Values from experiment

ErBa2Cu3O7 (orthorhombic 123 structure, oxygen content 7-δ) was studied experimentally, and its unit cell equals a = 3.812 Å, b = 3.851 Å, c = 11.626 Å.

As measured, CdSn(OH)6 (cubic) is found to have a unit cell of a = 8.019 Å.

CaMn(SiO3)2 (bustamite, triclinic cell) was studied experimentally, and its unit cell equals b = 7.17 Å, c = 6.88 Å.

As measured, NaYbO2 (R-3m, α-NaFeO2 type) is found to have a unit cell of a = 3.35 Å, c = 16.53 Å.

LiKPO3F(H2O) was studied experimentally, and its unit cell equals a = 5.426 Å, b = 7.474 Å, c = 12.54 Å.

As measured, Cu2Pb2(SeO4)(SeO3)(OH)4 (schmiederite, monoclinic) is found to have a unit cell of a = 9.92 Å.

GaAs (cubic) was studied experimentally, and its unit cell equals a = 5.65 Å.

Pb3Bi2S6 (lillianite, orthorhombic, natural mineral) was studied experimentally, and its unit cell equals c = 4.104 Å.

RbB3O5 (powder, α, 293 K) was studied experimentally, and its unit cell equals a = 8.209 Å, b = 10.092 Å, c = 5.382 Å.

As measured, NaAlSi2O6 (polycrystal, jadeite, recovered from high pressure, in multiphase aggregate) is found to have a unit cell of a = 9.431 Å.

Ca2CuO3 was studied experimentally, and its unit cell equals a = 12.239 Å, b = 3.779 Å, c = 3.259 Å.

UCu2Ge2 (I4/mmm, ThCr2Si2 type) was studied experimentally, and its unit cell equals a = 4.063 Å, c = 10.229 Å.

YBa2Cu3O6.92 (orthorhombic I) was studied experimentally, and its unit cell equals a = 3.822 Å, b = 3.886 Å, c = 11.687 Å.

As measured, Pt0.833Ag0.167 (Fm-3m, fcc (A1), solid solution at solubility limit) is found to have a unit cell of a = 3.94 Å.

Fe72.5Ga27.5 (Im-3m, A2, water-quenched from 1100 C) was studied experimentally, and its unit cell equals a = 2.929 Å.

K (bcc) was studied experimentally, and its unit cell equals a = 5.247 Å.